Experimental results

Y3Fe4.8Ga0.2O12 (garnet, along [100], 77 K) | experimental | saturation magnetostriction -1 10⁻⁶
Ti0.18Fe2.82O4 (spinel, along [100], 290 K) | experimental | saturation magnetostriction 47 10⁻⁶
Li0.5Fe2.5O4 (inverse spinel, ordered, along [100], 77 K) | experimental | saturation magnetostriction -28 10⁻⁶
CoFe2O4 (powder, inverse spinel) | experimental | saturation magnetostriction -110 10⁻⁶
MgFe2O4 (spinel, along [111]) | experimental | saturation magnetostriction 2 10⁻⁶
GdFe2 (polycrystal, value is 3/2 lambda_s, not lambda_s, 298 K) | experimental | saturation magnetostriction 59 10⁻⁶
NiFe2O4 (spinel, depends on cooling rate) | experimental | saturation magnetostriction -26 10⁻⁶
Fe2O3 (maghemite (γ)) | experimental | saturation magnetostriction -8.9 10⁻⁶
Fe78B13Si9 (amorphous) | experimental | saturation magnetostriction 27 10⁻⁶
CoFe2O4 (Fd-3m, spinel) | experimental | saturation magnetostriction -212 10⁻⁶
Co0.35Fe0.65 (approximate composition, typical value, along [100]) | experimental | saturation magnetostriction 134 10⁻⁶
Fe3Al (approximate value) | experimental | saturation magnetostriction 37 10⁻⁶
Mn0.85Fe2.15O4 (along [100], 173 K) | experimental | saturation magnetostriction -15 10⁻⁶
Fe80.8Al19.2 (along [111]) | experimental | saturation magnetostriction 3 10⁻⁶
CoFe2O4 (film, epitaxial film, along [001]) | experimental | saturation magnetostriction -188 10⁻⁶
FeCo (polycrystal, atomically ordered) | experimental | saturation magnetostriction 92 10⁻⁶
Co1.1Fe1.9O4 (Fd-3m, spinel, along [100], 298 K) | experimental | saturation magnetostriction -250 10⁻⁶
Fe80Ga12.5Al7.5 (polycrystal, directionally grown, zero prestress) | experimental | saturation magnetostriction 207 10⁻⁶
Fe0.837Al0.163 (along [111], 293 K) | experimental | saturation magnetostriction -6 10⁻⁶
Fe80B20 (amorphous, 298 K) | experimental | saturation magnetostriction 39 10⁻⁶
Dy (polycrystal, 20 K) | experimental | saturation magnetostriction 3400 10⁻⁶
Fe2O3 (powder, γ, cubic spinel structure) | experimental | saturation magnetostriction -5 10⁻⁶
Fe78Mo2B20 (amorphous) | experimental | saturation magnetostriction 29 10⁻⁶
Fe (along [100], 77 K) | experimental | saturation magnetostriction 23 10⁻⁶
Fe72.5Ga27.5 (polycrystal, [001]-textured, directionally solidified, along texture direction, along [100]) | experimental | saturation magnetostriction 259 10⁻⁶
Ni0.3Zn0.45Fe2.25O4 (along [100], 293 K) | experimental | saturation magnetostriction -15 10⁻⁶
Fe78Si9B13 (amorphous, film, dc magnetron sputtered) | experimental | saturation magnetostriction 30 10⁻⁶
Fe (along [111], 298 K) | experimental | saturation magnetostriction -21.1 10⁻⁶
Ni (along [111], 293 K) | experimental | saturation magnetostriction -28 10⁻⁶
Ho3Fe5O12 (Ia-3d, garnet, along [100], 78 K) | experimental | saturation magnetostriction -80.2 10⁻⁶
YFe2 (film, crystalline sputtered film) | experimental | saturation magnetostriction 1.7 10⁻⁶
Fe0.311Ni0.689 (polycrystal, 87 K) | experimental | saturation magnetostriction 12.6 10⁻⁶